V (Im-3m, (111) face, bcc, along [1-10]) | lab-measured | Knoop hardness 79 kgf/mm²
Nb2C (hexagonal) | lab-measured | Knoop hardness 2100 kgf/mm²
Te (P3121) | lab-measured | Knoop hardness 18 kgf/mm²
Al2O3 (R-3c, corundum, ruby (Cr-doped), Verneuil, indenter axis perpendicular to c, after thermal treatment, in the basal plane) | lab-measured | Knoop hardness 2750 kgf/mm²
UN (fcc) | lab-measured | Knoop hardness 580 kgf/mm²
C (diamond, abrasive grain) | lab-measured | Knoop hardness 8000 kgf/mm²
NbB2 | lab-measured | Knoop hardness 2600 kgf/mm²
SiC (ceramic, 0.1 kg load, about 3.13 g/cm3) | lab-measured | Knoop hardness 2800 kgf/mm²
Be2C (25 g load) | lab-measured | Knoop hardness 2740 kgf/mm²
MgO (600 g load) | lab-measured | Knoop hardness 692 kgf/mm²
Mo2C ((0001) face, basal plane, loads 400 to 1000 g) | lab-measured | Knoop hardness 1360 kgf/mm²
HfB2 (160 g load, 297 K) | lab-measured | Knoop hardness 3800 kgf/mm²
CdSe | lab-measured | Knoop hardness 66 kgf/mm²
HgTe (F-43m, zincblende) | lab-measured | Knoop hardness 37 kgf/mm²
AgGaSe2 | lab-measured | Knoop hardness 230 kgf/mm²
ZrC (ceramic, cubic, 100 g load, hot pressed) | lab-measured | Knoop hardness 2090 kgf/mm²
SiC (F-43m, (111) face, cubic (β), 100 g load, indenter parallel to edge, polished face, frequent cracking) | lab-measured | Knoop hardness 2878 kgf/mm²
Al2O3 (sapphire, random orientation, 1000 g load) | lab-measured | Knoop hardness 1370 kgf/mm²
Ca5(PO4)3F (apatite, approximate value) | lab-measured | Knoop hardness 500 kgf/mm²
LiB3O5 | lab-measured | Knoop hardness 600 kgf/mm²
Al2O3 (sapphire, random orientation, indentation measured after aluminizing, reads lower than conventional method) | lab-measured | Knoop hardness 1670 kgf/mm²
MgF2 (P42/mnm, sellaite) | lab-measured | Knoop hardness 415 kgf/mm²
SiC (α, 100 g load, along c) | lab-measured | Knoop hardness 2130 kgf/mm²
NaCl | lab-measured | Knoop hardness 16 kgf/mm²
B4C (HK0.1, 298 K) | lab-measured | Knoop hardness 2950 kgf/mm²
SiO2 (500 g load; crystalline silica, polymorph not named, 298 K) | lab-measured | Knoop hardness 741 kgf/mm²
NaCl (Fm-3m) | lab-measured | Knoop hardness 15 kgf/mm²
SiO2 (amorphous, 100 g load) | lab-measured | Knoop hardness 800 kgf/mm²
Mo2C | lab-measured | Knoop hardness 1800 kgf/mm²
AlSb (F-43m, sphalerite, 25 g load) | lab-measured | Knoop hardness 395 kgf/mm²
GaAs (100 g load) | lab-measured | Knoop hardness 590 kgf/mm²
SiC (hexagonal α, 100 g load, in the basal plane) | lab-measured | Knoop hardness 2755 kgf/mm²